Experimental results

## Th (298.15 K)
Measured results
heat capacity: 26.23 J/(mol K)

## W (Im-3m, bcc, 293 K)
Measured results
heat capacity: 26.3 J/(mol K)